NdRu4Sb12 (Im-3, filled skutterudite) | measured | magnetic order ferromagnetic
Sc2MnRh5B2 (metamagnetic, low field) | measured | magnetic order antiferromagnetic